| composition | formation enthalpy [kJ/mol], experimental |
|---|---|
| CdS (298 K) | -143.7 |
| CdSb (298 K) | -13.3 |
| UTe3O9 (298.15 K) | -2275.8 |
| Ni3S4 (cubic, 298 K) | -301.2 |
| CrCl3 (298 K) | -556.5 |
| MgSiO3 (enstatite (orthorhombic), 298.15 K) | -1545.6 |
| ZrO0.201 (298 K) | -119.32 |
| MgCO3 (magnesite, 298 K) | -1096.2 |
| Mg5Al2Si3O10(OH)8 (clinochlore, 298.15 K) | -8929.9 |
| La2W2O9 | -3707 |
| CuCl2 (monoclinic) | -206 |
| NiO (bunsenite, 298 K) | -239.84 |
| Lu(IO3)3 (298.15 K) | -1339 |
| InBr (298 K) | -173.6 |
| CdBr2(H2O)4 (298 K) | -1493 |
| DyI3 (298 K) | -620.5 |
| SnCl2 (298 K) | -349.4 |
| ZnSO4(H2O) (298 K) | -1299 |
| CaH2 (298 K) | -176.98 |
| VO1.24 (298 K) | -523.77 |
| CuO (298 K) | -156.1 |
| Cs2SO4 (298 K) | -1419 |
| TiH1.73 | -112.6 |
| CoSO4(H2O)7 (298 K) | -2986.5 |